Laboratory data

- LiTaO3 (approximate value at 0 K, 0 K): spontaneous polarisation (lab-measured) 50 μC/cm²
- NaH3(SeO3)2 (maximum, below 94 K, along [103]): spontaneous polarisation (lab-measured) 4.3 μC/cm²
- NH4V(SO4)2(H2O)12 (along [111]): spontaneous polarisation (lab-measured) 0.4 μC/cm²
- LiVCuO4 (approximate maximum, spin-spiral induced): spontaneous polarisation (lab-measured) 0.004 μC/cm²
- (NH4)2BeF4 (improper ferroelectric phase, 158 K): spontaneous polarisation (lab-measured) 0.2 μC/cm²
- (NH4)3MoO3F3 (298 K): spontaneous polarisation (lab-measured) 3 μC/cm²
- BaTiO3 (along c, 298 K): spontaneous polarisation (lab-measured) 25 μC/cm²
- NH4In(SO4)2(H2O)12 (about 2 K below Curie point, 125 K): spontaneous polarisation (lab-measured) 1.2 μC/cm²
- BaTiO3 (at the Curie temperature): spontaneous polarisation (lab-measured) 18 μC/cm²
- La0.5Bi0.5Mn0.5Fe0.5O3 (remnant, poling field 3.2 kV/cm, 10 K): spontaneous polarisation (lab-measured) 0.3 μC/cm²
- RbH2AsO4: spontaneous polarisation (lab-measured) 5 μC/cm²
- LiTaO3 (room-temperature or maximum value): spontaneous polarisation (lab-measured) 50 μC/cm²
- BiFeO3 (R3c, perovskite, R3c, remanent polarisation): spontaneous polarisation (lab-measured) 100 μC/cm²
- KNbO3 (tetragonal, near the Curie temperature, approximate): spontaneous polarisation (lab-measured) 26 μC/cm²
- CuO (monoclinic, magnetically induced, below ferroelectric transition): spontaneous polarisation (lab-measured) 0.015 μC/cm²
- Ca2B6O11(H2O)5 (colemanite, along b, 253 K): spontaneous polarisation (lab-measured) 0.45 μC/cm²
- BiFeO3 (film, saturation polarization, approximate value): spontaneous polarisation (lab-measured) 90 μC/cm²
- YbMnO3 (P63cm, hexagonal): spontaneous polarisation (lab-measured) 5.5 μC/cm²
- LiNbO3 (congruent-grown): spontaneous polarisation (lab-measured) 70 μC/cm²
- BaTiO3 (P4mm): spontaneous polarisation (lab-measured) 25 μC/cm²
- HoMnO3 (perovskite, maximum, low temperature, below Ho spin ordering at 6.5 K): spontaneous polarisation (lab-measured) 0.24 μC/cm²
- BiMnO3 (film, on Pt/TiO2/SiO2/Si, light [111] texture, 105 K): spontaneous polarisation (lab-measured) 1.51 μC/cm²
- BiFeO3 (film, rhombohedrally distorted perovskite, remanent polarisation, approximate, epitaxial film): spontaneous polarisation (lab-measured) 100 μC/cm²
- Pb(Mn0.0667Nb0.1333Zr0.416Ti0.384)O3 (film, perovskite, saturation polarisation from loop at 1 kHz, polycrystalline film): spontaneous polarisation (lab-measured) 35.5 μC/cm²
- Bi4Ti3O12 (Aurivillius layered perovskite, along c): spontaneous polarisation (lab-measured) 4 μC/cm²
- (NH4)2Cd2(SO4)3 (along [100]): spontaneous polarisation (lab-measured) 1.2 μC/cm²
- LiTaO3 (R3c, lithium niobate type, approximate): spontaneous polarisation (lab-measured) 50 μC/cm²
- BiSI: spontaneous polarisation (lab-measured) 7 μC/cm²